Experimental results

Measurements on W (sublimation enthalpy at 298 K, 298 K) yield a cohesive energy of 201.6 kcal/mol.
Measurements on Ru (heat of atomization) yield a cohesive energy of 160 kcal/mol.
Measurements on Sn (heat of vaporization to atoms) yield a cohesive energy of 72 kcal/mol.
Measurements on Os yield a cohesive energy of 189 kcal/mol.
By experiment, one obtains for CsH (atomization energy per formula unit) a cohesive energy of 82 kcal/mol.
Measurements on V (enthalpy of vaporization, solid to gaseous atoms) yield a cohesive energy of 122 kcal/mol.
By experiment, one obtains for Er (sublimation enthalpy at 25 C, 298 K) a cohesive energy of 75.8 kcal/mol.
Measurements on Mg (latent heat of vaporization) yield a cohesive energy of 36.6 kcal/mol.
Measurements on P (solid P4, enthalpy of atomisation at 298 K, 298 K) yield a cohesive energy of 75.2 kcal/mol.
By experiment, one obtains for TiC a cohesive energy of 328 kcal/mol.
By experiment, one obtains for W (Im-3m, bcc, latent heat of sublimation) a cohesive energy of 202 kcal/mol.
Measurements on Na (Im-3m, bcc, enthalpy of atomization, 298 K) yield a cohesive energy of 25.8 kcal/mol.
By experiment, one obtains for Ti (heat of sublimation to free atoms, 298 K) a cohesive energy of 112 kcal/mol.
Measurements on CaF2 yield a cohesive energy of 370.6 kcal/mol.
Measurements on Rh (enthalpy of sublimation) yield a cohesive energy of 132.7 kcal/mol.
Measurements on MgF2 yield a cohesive energy of 352 kcal/mol.